Measured properties

formula & method & melting point [°C] \\
\hline
Ta2Si & experiment & 2500 \\